Values from experiment

composition & method & bond length [Å] \\
\hline
Mg (to 6 neighbours in same close-packed layer, for Mg-Mg, 298 K) & experiment & 3.209 \\
BaAl2Ge2O8 (C2/c, celsian type, mean over coordination polyhedron, for Ba-O) & experiment & 2.853 \\
BeO (for Be-O) & experiment & 1.649 \\
K2ReOCl5 (bond trans to the multiply bonded O or N, for Re-Cl) & experiment & 2.47 \\
Yb (Fm-3m, fcc, for Yb-Yb) & experiment & 3.866 \\
Cu12As4S13 (binnite, Cu(1) site, four bonds, for Cu-S) & experiment & 2.34 \\
Pb3(PO4)2 (C2/c, monoclinic, room-temperature form, shortest Pb-O distance, for Pb-O, 297 K) & experiment & 2.33 \\
K2NaCrF6 (Fm-3m, elpasolite, for Cr-F) & experiment & 1.908 \\
Cu(NH3)4SeO4 (longest of four Se-O bonds, for Se-O) & experiment & 1.647 \\
Cs2CuBr4 (Pnma, orthorhombic, Br(1) site, for Cu-Br) & experiment & 2.394 \\
SrH2 (Pnma, PbCl2 type, mean over 9-coordinate shell, for Sr-H) & experiment & 2.59 \\
Mg2PtSi (P63/mmc, ordered Na3As type, for Pt-Si) & experiment & 2.456 \\
Cr (for Cr-Cr) & experiment & 2.5 \\
Nd2(SO4)3(H2O)8 (to O(4), one of eight Nd-O, for Nd-O) & experiment & 2.502 \\
(NSCl)3 (within trimeric ring molecule, for S-N) & experiment & 1.61 \\
GeO2 (amorphous, for Ge-O, 298 K) & experiment & 1.72 \\
Y2BaCuO5 (two shortest bonds of distorted CuO5 pyramid, for Cu-O) & experiment & 2.01 \\
BP (for B-P) & experiment & 1.97 \\
Ni80P20 (amorphous, for Ni-Ni) & experiment & 2.56 \\
Re (P63/mmc, hcp, for Re-Re) & experiment & 2.73 \\
NaNH4SeO4(H2O)2 (II, Na(I)-O7', for Na-O, 148 K) & experiment & 2.41 \\
LiAlSiO4 (β-eucryptite, average apparent distance, for Al-O, 298 K) & experiment & 1.733 \\
FeOCl (for Fe-O) & experiment & 2.03 \\
SmFeO3 (Pnma, shortest of three Fe-O distances, for Fe-O) & experiment & 2.001 \\